Laboratory data

formula & method & static permittivity \\
\hline
SiO2 (quartz, in the basal plane) & experiment & 4.5 \\
KNbO3 (unclamped, ferroelectric mm2 phase, along a) & experiment & 160 \\
Bi1.5ZnNb1.5O7 (Fd-3m, ceramic, cubic pyrochlore, 298 K) & experiment & 160 \\
BaTiO3 (film, polycrystalline film between Pt electrodes) & experiment & 300 \\
Bi0.5Pb0.5Fe0.5Ti0.5O3 (ceramic, tetragonal perovskite, at 100 kHz, 298 K) & experiment & 117 \\
ZnS (cubic) & experiment & 8.9 \\
SiO2 (amorphous, quartz glass, quartz glass, >95% SiO2, 10^3-10^10 Hz) & experiment & 3.8 \\
Bi0.8Dy0.1La0.1Fe0.9Sc0.1O3 (film, rhombohedral perovskite, at 10 kHz, polycrystalline sol-gel film) & experiment & 190 \\
Ba11TiNb8O33 (ceramic, microwave frequency) & experiment & 42 \\
NaCl (Fm-3m, NaCl structure, 500 Hz to 20 MHz, 300 K) & experiment & 5.9 \\
SrTiO3 (film, sputtered) & experiment & 140 \\
BaTiO3 (a-domain crystal, approximate, up to GHz frequencies, along a) & experiment & 1500 \\
PbZr0.53Ti0.47O3 (film, constant strain, polycrystalline film on Si, along c) & experiment & 200 \\
Ca3ZnTa2O9 (ceramic, microwave frequency) & experiment & 25 \\
SiO2 (amorphous, film, deposited from TEOS, not thermally grown) & experiment & 4 \\
BaTiO3 (ceramic, at 10 kHz, pellet sintered at 1100 C, powder from combustion, 298 K) & experiment & 1960 \\
Ba3La4Ti6O21 (ceramic, microwave frequency) & experiment & 57 \\
Ba2Ti9O20 (ceramic, microwave frequency, chemically treated powder, sintered 1410 C/6 h in O2) & experiment & 40 \\
Ba0.6Sr0.4TiO3 (ceramic, cubic, 298 K) & experiment & 1200 \\
PbMoO4 (eps33, along c, 297.5 K) & experiment & 41 \\
GaSb (F-43m) & experiment & 16 \\
Mg2Al4Si5O18 (ceramic, cordierite, at microwave frequency) & experiment & 6.2 \\
Pb(Zn0.307Nb0.613Ti0.08)O3 (along [001]) & experiment & 5000 \\
Be3Al2Si6O18 (beryl, at 0.01 MHz, in the basal plane, 298 K) & experiment & 7 \\
Bi0.71Ba0.29Fe0.696Ti0.297Zn0.007O3 (ceramic, perovskite, eps33 at constant stress, coarse-grained, doped with 0.22 wt% MnO2) & experiment & 660 \\
Ba0.95Sr0.05Al2Si2O8 (ceramic, at microwave frequency) & experiment & 7.3 \\
RbF & experiment & 6 \\
TlI (cubic, at 10 kHz, 293 K) & experiment & 30 \\
PbTiO3 (film, single-crystal sputtered film on c-sapphire, 298 K) & experiment & 60 \\
BN (polycrystal, CVD, 293 K) & experiment & 4.4 \\
Hf0.45Zr0.55O2 (film, at 1 kHz, zero bias, mixed orthorhombic/tetragonal phases near morphotropic boundary, annealed at 650 C, approximate, 298 K) & experiment & 67 \\
NaCl (Fm-3m, rock salt, static or low frequency) & experiment & 6.1 \\